Values from experiment

Task: give the experimental result for Fe3(SO4)4(H2O)14 (P-1, roemerite, Fe(2)-O(15), Fe3+ site, water oxygen, for Fe-O).
Answer: bond length 2.023 Å

Q: What bond length has been measured for YCl3 (for Y-Cl)?
A: 2.632 Å.

Q: What bond length has been measured for CaCO3 (R-3c, calcite, six equal cation-anion distances, for Ca-O)?
A: 2.36 Å.

Task: give the experimental result for BaF2 (for Ba-F).
Answer: bond length 2.685 Å

Q: What bond length has been measured for Zr (hcp, average of the two near-neighbour distances, for Zr-Zr, 298 K)?
A: 3.19 Å.

Task: give the experimental result for HNO3 (P21/c, average, N to O without H, for N-O).
Answer: bond length 1.24 Å

Task: give the experimental result for CaCu3Ti4O12 (Im-3, powder, CaCu3Ti4O12 type, for Ca-O).
Answer: bond length 2.6 Å

Q: What bond length has been measured for AlPd (R-3, rhombohedral, shortest of several distances, for Al-Pd, 298 K)?
A: 2.58 Å.

Q: What bond length has been measured for Gd2Zr2O7 (Fd-3m, pyrochlore, for Zr-O)?
A: 2.093 Å.

Q: What bond length has been measured for Os (P63/mmc, hcp, average of the two near distances, for Os-Os, 298 K)?
A: 2.7 Å.

Task: give the experimental result for ZrSi2 (Cmcm, ZrSi2 type, for Zr-Zr).
Answer: bond length 3.52 Å

Task: give the experimental result for KCrF3 (tetragonal distorted perovskite, for Cr-F).
Answer: bond length 2 Å

Task: give the experimental result for Cd2P2O7 (mean metal-anion distance, for Cd-O).
Answer: bond length 2.31 Å

Q: What bond length has been measured for Ni5SnB2O10 (Pnma, B(2) site, one of three distances, for B-O)?
A: 1.32 Å.

Task: give the experimental result for La1.5Ba1.5Cu3O7.33 (P4/mmm, ceramic, tetragonal, Cu(1)-O(1), shortest to fully occupied O site, for Cu-O, 298 K).
Answer: bond length 1.826 Å

Task: give the experimental result for Mn2P2O7 (average, terminal O, for P-O).
Answer: bond length 1.53 Å

Q: What bond length has been measured for Ba3Si4Ta6O26 (shortest Ta-O, Ta-O(3), for Ta-O)?
A: 1.92 Å.

Task: give the experimental result for NaLiAl2(Al2Si2)O10(OH)2 (C2, ephesite-1M, mean over tetrahedral site T(2), about Si0.99Al0.01, for Si-O).
Answer: bond length 1.609 Å

Task: give the experimental result for Xe2SO3F3AsF6 (P21/c, approximate, for Xe-O).
Answer: bond length 2.21 Å

Task: give the experimental result for Mg2SiO4 (β (wadsleyite), average, Mg1 site, for Mg-O).
Answer: bond length 2.069 Å

Q: What bond length has been measured for Bi12GeO20 (mean over 5 nearest O, for Bi-O)?
A: 2.36 Å.

Q: What bond length has been measured for Fe3P (amorphous, for Fe-P)?
A: 2.38 Å.

Task: give the experimental result for Ta3Sn (Pm-3n, A15, for Ta-Ta).
Answer: bond length 2.64 Å

Task: give the experimental result for (BrF2)2GeF6 (monoclinic, terminal F in cation, for Br-F).
Answer: bond length 1.71 Å